{"formula": "GaAs (acceptor, one of two Cu levels listed, for Cu)", "source": "experimental", "defect level above the valence band [meV]": 470}
{"formula": "GaN (wurtzite, acceptor, thermal activation energy, for Mg)", "source": "experimental", "defect level above the valence band [meV]": 150}
{"formula": "GaAs (acceptor, Ga site, optical binding energy, for Mg)", "source": "experimental", "defect level above the valence band [meV]": 28.4}
{"formula": "Ge (for Co, 77 to 300 K)", "source": "experimental", "defect level above the valence band [meV]": 250}
{"formula": "AlN (film, wurtzite, acceptor, for Zn)", "source": "experimental", "defect level above the valence band [meV]": 740}
{"formula": "SiC (P63mc, 4H, acceptor, hexagonal Si site, relies on gap of 3287 meV, for Al)", "source": "experimental", "defect level above the valence band [meV]": 197.9}
{"formula": "Si (donor-like, assuming capture cross section varies as T^-2, for CdFe complex)", "source": "experimental", "defect level above the valence band [meV]": 530}
{"formula": "SiC (P63mc, 4H, acceptor, cubic and hexagonal sites not distinguished, for B)", "source": "experimental", "defect level above the valence band [meV]": 647}